Measured properties

Measurements on Pr2Mo7O24(H2O)9 (powder, 298 K) yield a density of 3.483 g/cm³. Measurements on Ti0.7163Cr0.2837 (bcc, brine quenched) yield a density of 5.027 g/cm³.